Cerium nickel borocarbide (CeNi2B2C) has a band gap of 0 eV. It is a metal.

For diyttrium tricarbide (Y2C3), the band gap is zero.